- U: transverse speed of sound (experimental) 1.93 km/s
- ZnO (zincite): transverse speed of sound (experimental) 2.95 km/s
- PbS (galena, polarised along [1-10], along [110], 298 K): transverse speed of sound (experimental) 2.55 km/s
- Mg2SiO4 (forsterite, displacement along [010], along [101]): transverse speed of sound (experimental) 4.784 km/s